Q: What refractive index has been measured for Ca1.98Al1.93Mn1.11Si2.98O12(OH) (at 589 nm, epidote, synthetic, least principal value)?
A: 1.738.

Task: give the experimental result for FeSO4(H2O)5 (at 589 nm, siderotil, single value).
Answer: refractive index 1.5

Task: give the experimental result for TiO2 (P42/mnm, at 532 nm, rutile, bulk, in the basal plane, 298 K).
Answer: refractive index 2.6

Task: give the experimental result for NaAlSi3O8 (at 589 nm, albite, low-temperature, least principal value).
Answer: refractive index 1.5286

Task: give the experimental result for Ca2P6O17 (at 589 nm, least principal value).
Answer: refractive index 1.477

Task: give the experimental result for Pb(UO2)4(PO4)2(OH)4(H2O)7 (Cmcm, at 589 nm, renardite, least principal value).
Answer: refractive index 1.715

Task: give the experimental result for CsI (at 297 nm, 297 K).
Answer: refractive index 1.987

Q: What refractive index has been measured for CaMg(CO3)2 (at 589 nm, dolomite, in the basal plane)?
A: 1.681.

Q: What refractive index has been measured for CaCu(AsO4)(OH) (at 589 nm, conichalcite, natural sample from Guchab, least principal value)?
A: 1.78.

Task: give the experimental result for Be3Al2Si6O18 (at 589 nm, beryl, natural emerald, trace Cr, Burbar Colombia, in the basal plane).
Answer: refractive index 1.576

Task: give the experimental result for Ag (film, at 546 nm).
Answer: refractive index 0.168

Task: give the experimental result for SiO2 (at 589 nm, low tridymite (orthorhombic), greatest principal value).
Answer: refractive index 1.483

Q: What refractive index has been measured for ZrSiO4 (at 589 nm, zircon, approximate, along c)?
A: 1.968.

Q: What refractive index has been measured for Mg(NO3)2(H2O)6 (P21/c, at 589 nm, nitromagnesite, greatest principal value)?
A: 1.506.

Q: What refractive index has been measured for Na4Fe2(OH)2(SO4)4(H2O)3 (at 589 nm, least principal value)?
A: 1.543.

Q: What refractive index has been measured for Si3N4 (α)?
A: 2.1.

Task: give the experimental result for La(Ag(CN)2)3(H2O)3 (at 589 nm, least principal value).
Answer: refractive index 1.66

Task: give the experimental result for CaHPO4(H2O)2 (at 589 nm, greatest principal value).
Answer: refractive index 1.5576

Task: give the experimental result for ZnSe (at 10000 nm, Irtran 4, 298 K).
Answer: refractive index 2.4

Q: What refractive index has been measured for BaCl2(H2O)2 (P21/c, at 589 nm, monoclinic, least principal value)?
A: 1.635.

Q: What refractive index has been measured for Fe6(PO4)4(OH)5(H2O)4 (C2/c, at 589 nm, beraunite, greatest principal value)?
A: 1.815.

Q: What refractive index has been measured for XeO3 (at 589 nm, solid)?
A: 1.79.

Q: What refractive index has been measured for Mg1.64Fe1.36(PO4)2(OH)0.15(H2O)7.85 (C2/m, at 589 nm, baricite, least principal value)?
A: 1.554.

Q: What refractive index has been measured for Sb2S3 (at 589 nm, stibnite, orange light, near D line, along a)?
A: 4.37.